TiO2 (I41/amd, anatase, for Ti-O) was studied experimentally, and its bond length equals 1.946 Å.
As measured, Ti4O7 (low-temperature triclinic, average over Ti(1) octahedron, for Ti-O, 120 K) is found to have a bond length of 2.043 Å.
As measured, GaSb (F-43m, zincblende, for Ga-Sb, 298 K) is found to have a bond length of 2.64 Å.
As measured, C (graphite, within layer, for C-C) is found to have a bond length of 1.415 Å.